Researchers measured Cu2ZnSnSe4 (film) and found that its band gap is 1.0 eV.
Researchers measured CdSe (298 K) and found that its band gap is 1.8 eV.
When La2O3 (amorphous, film, MOCVD at 600 C, ultrathin on Si) is measured, the band gap is 6.2 eV.
Researchers measured ZnS (film, reactively sputtered polycrystalline film) and found that its band gap is 3.7 eV.